Q: What bond length has been measured for HgCl(SCN) (orthorhombic, for Hg-S)?
A: 2.31 Å.

Q: What bond length has been measured for InOBr (Pmmn, FeOCl type, for In-O)?
A: 2.15 Å.

Task: give the experimental result for Yb5Co4Ge10 (P4/mbm, Sc5Co4Si10 type, Yb2-Ge1 sites, shortest Yb-Ge, for Yb-Ge, 296 K).
Answer: bond length 2.8217 Å

Q: What bond length has been measured for Cs7O (P-6m2, mean of shortest metal-metal contacts within cluster, for Cs-Cs)?
A: 3.71 Å.